Reported measurements

formula	Debye temperature (measured) [K]
Nb0.4Mo0.6 (Im-3m, bcc, calorimetric)	429.4
Ta (low-temperature value)	240
Be (calorimetric)	980
Ca (calorimetric, 0 to 4.1 K)	239
Cu (from Debye-Waller factor, 57Co source, diffraction)	320
BaF2 (approximate high-temperature limit, calorimetric)	360
Ca (fcc, low-temperature value)	230
TiO2 (P42/mnm, rutile, low-temperature limit, helium range, calorimetric)	758
Al (from experimental elastic constants, elastic)	402
LuIn3 (Pm-3m, AuCu3 type, Bloch-Grüneisen fit to resistivity, resistivity)	151
Mg	386
Ti0.6Nb0.4 (read from smoothed curve through measured data, calorimetric)	224
Fe0.957Co0.043 (minor C, Si, Mn, 0.27% Ni impurities, elastic, 298 K)	480
C (Fd-3m, diamond, calorimetric)	1800
C (graphite, approximate)	1970
Th (calorimetric)	163.3
K (from T^3 range at low temperature, calorimetric)	91
KF	316
Ba8Zn7.7Ge38.3 (from thermal expansion)	226
Mn (low-temperature limit, calorimetric)	409
Ho (used for Debye-Waller correction, 300 K)	183
Au (calculated from measured single-crystal elastic constants, elastic)	158
Ba8Ni6Ge40 (clathrate, diffraction)	268
Kr (solid)	72